| Crystal | Forbidden gap (eV) |
|---|---|
| TlInGe2Se6 | 2.38 |
| TlV6S8 | 0 |